composition & method & heat capacity [J/(mol K)] \\
\hline
Al (EC grade conductor aluminum) & experiment & 26 \\
Se (black, hexagonal, 298 K) & experiment & 25 \\
Cu (Fm-3m, fcc, mean over 0-100 C, 273 to 373 K) & experiment & 25 \\
KBF4 (I, derived from high temperature enthalpy data, 298.15 K) & experiment & 114 \\
NaNO3 (298 K) & experiment & 93 \\
Pu (300 K) & experiment & 33 \\
Rh (fcc, 273 K) & experiment & 25 \\
Mg (P63/mmc, hcp, 293 K) & experiment & 25 \\
Pb & experiment & 28 \\
CeN (298 K) & experiment & 40 \\
(NH4)2PtCl6 (298 K) & experiment & 238 \\
ZrCl4 (from polynomial fit against temperature, 298 K) & experiment & 120 \\
Cu0.706Zn0.294 (α (fcc), 70-30 brass by weight, 298 K) & experiment & 24 \\
MgCl2 (R-3m, chloromagnesite, 298 K) & experiment & 71 \\
Cr (298 K) & experiment & 23 \\
BeO (hexagonal) & experiment & 26 \\
Ni & experiment & 27 \\
NaI (1858 data) & experiment & 54 \\
AlAs (300 K) & experiment & 43 \\
Si (300 K) & experiment & 21 \\
SiO2 (amorphous, vitreous silica aged at 1400 C, 293 K) & experiment & 44 \\
NH4Cl (β, 298 K) & experiment & 84 \\
La (273 to 373 K) & experiment & 26 \\
P (298 K) & experiment & 23 \\
CrN (Fm-3m, rock salt) & experiment & 52 \\
C (diamond, 283.9 K) & experiment & 5.7 \\
PbS (galena, 282.7 K) & experiment & 51 \\
SiC (ceramic, alpha, sintered, >98 wt% SiC, bulk density 3.14-3.18 g/cm3, 298 K) & experiment & 27 \\
Au (fcc, 298 K) & experiment & 25 \\
InSb (273.2 K) & experiment & 49 \\
Ca3Al2O6 (298.15 K) & experiment & 210 \\
Al2O3 (ceramic, high-density alumina) & experiment & 81 \\